By experiment, one obtains for B2Cl4 a melting point of 180.5 K. By experiment, one obtains for GeH4 (triple point) a melting point of 107.3 K.